Values from experiment

Measurements on Pb (for Tl, 480 to 600 K) yield a diffusion prefactor D0 of 0.5 cm²/s.
By experiment, one obtains for Al (chemical diffusion, 0.03 at% Be, for Be, 773 to 908 K) a diffusion prefactor D0 of 550 cm²/s.
Measurements on Fe0.887Si0.113 (polycrystal, for Fe, 1073 to 1573 K) yield a diffusion prefactor D0 of 1.11 cm²/s.
Measurements on Cu (dilute, for Si) yield a diffusion prefactor D0 of 0.052 cm²/s.
Measurements on InSb (low concentration limit, for Cd, 523 to 773 K) yield a diffusion prefactor D0 of 1e-05 cm²/s.
By experiment, one obtains for ZnS (for Cu, 673 to 1073 K) a diffusion prefactor D0 of 0.00975 cm²/s.
Measurements on Ca0.15Zr0.85O1.85 (low-temperature regime below 1400 C, includes defect association, for O) yield a diffusion prefactor D0 of 0.1 cm²/s.
By experiment, one obtains for GaP (for S) a diffusion prefactor D0 of 3200 cm²/s.
By experiment, one obtains for Zr (β, bcc, high-temperature term of two-exponential fit, for Zr) a diffusion prefactor D0 of 2.8 cm²/s.
Measurements on Si (interstitial diffusion, for Fe, 1373 to 1573 K) yield a diffusion prefactor D0 of 0.0089 cm²/s.
Measurements on W (for Ir, 2007 to 2960 K) yield a diffusion prefactor D0 of 0.32 cm²/s.
Measurements on Cd (for Hg, in the basal plane, 423 to 573 K) yield a diffusion prefactor D0 of 0.21 cm²/s.
Measurements on Fe (for S, 973 to 1173 K) yield a diffusion prefactor D0 of 34.6 cm²/s.
By experiment, one obtains for Si (for As) a diffusion prefactor D0 of 69.6 cm²/s.
Measurements on InSb (for Cu) yield a diffusion prefactor D0 of 0.0009 cm²/s.
By experiment, one obtains for Ti (polycrystal, beta, low-energy term of two-exponential fit, for P, 1223 to 1873 K) a diffusion prefactor D0 of 0.00362 cm²/s.